| compound | Curie-Weiss temperature [K], measured |
|---|---|
| PrCo2Si2 (I4/mmm) | -15 |